Q: What resistivity has been measured for Ag0.499Mg0.501 (β, 78 K)?
A: 0.815 μΩ cm.

Q: What resistivity has been measured for Li (250 K)?
A: 7.68 μΩ cm.

Q: What resistivity has been measured for Mn (β)?
A: 90 μΩ cm.

Q: What resistivity has been measured for Lu (P63/mmc, A3 (hP2), along c, 298 K)?
A: 34.7 μΩ cm.

Task: give the experimental result for Ni0.89Co0.11 (film, electrodeposited from sulfate solution, 293 K).
Answer: resistivity 11.6 μΩ cm

Q: What resistivity has been measured for Pt (273 K)?
A: 9.6 μΩ cm.

Task: give the experimental result for Ti0.9799Mn0.0201 (P63/mmc, polycrystal, hcp, arc-melted, no heat treatment, 273 K).
Answer: resistivity 54.1 μΩ cm

Q: What resistivity has been measured for U3Si (873 K)?
A: 77 μΩ cm.

Task: give the experimental result for Cu0.977Re0.023 (film, sputtered film, 150 nm thick, after annealing at 350 C).
Answer: resistivity 5.89 μΩ cm

Q: What resistivity has been measured for Ag (conductivity, 273 K)?
A: 1.49 μΩ cm.

Task: give the experimental result for Cu.
Answer: resistivity 1.76 μΩ cm

Q: What resistivity has been measured for Cu0.890Al0.110 (5 wt% Al, 273 K)?
A: 9.43 μΩ cm.

Task: give the experimental result for Ni (273.2 K).
Answer: resistivity 6.16 μΩ cm

Task: give the experimental result for RuO2 (film, epitaxial (h00) film by pulsed laser deposition, 298 K).
Answer: resistivity 35 μΩ cm

Task: give the experimental result for Y3C1.11.
Answer: resistivity 160 μΩ cm

Task: give the experimental result for Sc.
Answer: resistivity 52.1 μΩ cm